Values from experiment

| formula | melting point [°C], experimental |
|---|---|
| CrPO4 | 1800 |
| BaBi2B2O7 (congruent) | 725 |
| Ni2Si (δ (oP12), incongruent) | 1255 |
| BaMnF4 | 750 |